formula & method & unit cell \\
\hline
Gd2SnS5 (orthorhombic) & experiment & b = 11.29 Å, c = 3.822 Å \\
Sm2O2Se (P-3m1, hexagonal La2O3 type) & experiment & a = 3.916 Å, c = 6.912 Å \\
U2N2S (P-3m1, hexagonal La2O3 type) & experiment & a = 3.826 Å \\
GeNCa3 (Pm-3m, cubic antiperovskite) & experiment & a = 4.757 Å \\
TlBa2Ca2Cu3O9 (1223, tetragonal cell) & experiment & a = 3.844 Å, c = 15.88 Å \\
CsFeF3 (P63/mmc, hexagonal BaTiO3 type) & experiment & a = 6.164 Å, c = 14.87 Å \\
Sr(Ga0.5Re0.5)O3 (perovskite, (NH4)3FeF6 type) & experiment & a = 7.843 Å \\
MoC (Fm-3m, NaCl type) & experiment & a = 4.282 Å \\
NaWO3 (perovskite, cubic or pseudocubic cell) & experiment & a = 3.862 Å \\
Ba7Al13 (P-3m1, trigonal, listed as BaAl2, stoichiometry later revised to Ba7Al13) & experiment & c = 17.25 Å \\
Cu1.96S (djurleite, 298 K) & experiment & a = 26.897 Å, b = 15.745 Å, c = 13.565 Å \\
Cu5Si (beta-Mn type) & experiment & a = 6.223 Å \\
PrH2 (Fm-3m, fluorite type) & experiment & a = 5.517 Å \\
Ca3Al2(SiO4)3 (Ia-3d, grossular garnet) & experiment & a = 11.855 Å \\
Al13Co4 (Al13Os4 type) & experiment & a = 17.04 Å, b = 4.09 Å, c = 7.58 Å \\
Ni2SiO4 (spinel) & experiment & a = 8.045 Å \\